Laboratory data

Q: What core-level binding energy has been measured for Cu31S16 (djurleite, S 2p, sulfide peak, unleached mineral with minor Cu2S, for S)?
A: 161.8 eV.